Reported measurements

AgBr (adiabatic modulus) | lab-measured | pressure derivative of the bulk modulus 6.82